| composition | isomer shift [mm/s], measured |
|---|---|
| Sr2FeMoO6 (polycrystal, tetragonal double perovskite, against metallic iron; third component, partly disordered, annealed 1100 C, for Fe, 10 K) | 0.52 |
| CoSb (powder, hexagonal, relative to InSb at 4 K, for Sb, 4 K) | -0.24 |
| Zn0.075Fe2.925O4 (powder, spinel, relative to alpha-Fe at room temperature, tetrahedral A site, for Fe, 298 K) | 0.31 |
| TeO3 (β, against 125I/Cu, for Te) | -1.2 |
| Ru(NH3)5(SO2)Cl2 (relative to Ru metal at 4.2 K, for Ru, 4.2 K) | -0.61 |
| Sn (β, relative to BaSnO3 source, source also cooled, for Sn, 80 K) | 2.5 |
| MnS (Fm-3m, powder, alabandite, relative to alpha-Fe; natural sample, 0.96 mass% Fe2+ impurity on Mn site, for Fe, 298 K) | 0.95 |
| Fe3O4 (Fd-3m, magnetite, octahedral site, relative to alpha-Fe at 300 K, for Fe, 300 K) | 0.67 |
| La1.65Ba0.35CuO4 (ceramic, tetragonal, relative to Fe metal; dilute 57Fe probe on Cu site, for Fe, 298 K) | 0.25 |
| EuPt2 (153Eu 97-keV transition, relative to Eu2O3, for Eu, 4.2 K) | 9.4 |
| Fe2F5(H2O)2 (Fe3+ site, relative to 57Co/Cu source, for Fe, 295 K) | 0.25 |
| Fe3O4 (magnetite, against alpha-Fe; stoichiometric, 491 kOe sextet, for Fe, 298 K) | 0.34 |